- Al2O3 (ceramic, 99% alumina ceramic, 298 K): thermal conductivity (experimental) 25.2 W/(m K)